Values from experiment

## PbS
Measured results
melting point: 1100 °C

## B (trigonal)
Measured results
melting point: 2075 °C

## NO2 (solid)
Measured results
melting point: -11.1 °C

## Na2Pb3S4 (cubic, incongruent)
Measured results
melting point: 575 °C

## C2N2
Measured results
melting point: -27.2 °C

## CsVCl3 (hexagonal, CsNiCl3 type)
Measured results
melting point: 1084 °C

## Be (polycrystal, commercial wire)
Measured results
melting point: 1280 °C

## B4C (ceramic, rhombohedral, technical-grade ceramic, approximate guide value)
Measured results
melting point: 2450 °C